Researchers measured Nd (β bcc) and found that its melting point is 1021 °C.

Researchers measured CdTl2SnSe4 (incongruent) and found that its melting point is 587 °C.

Researchers measured MgI2 (under hydrogen) and found that its melting point is 650 °C.

When HfO2 is measured, the melting point is 2777 °C.

Researchers measured Hf and found that its melting point is 2214 °C.

When POCl3 is measured, the melting point is 1.25 °C.

When NiI2 is measured, the melting point is 760 °C.

Researchers measured MgAl2O4 and found that its melting point is 2105 °C.

Researchers measured Ca and found that its melting point is 848 °C.

When FeS is measured, the melting point is 1191 °C.

Researchers measured Ag2S and found that its melting point is 838 °C.

When Te6O11Cl2 (congruent) is measured, the melting point is 585 °C.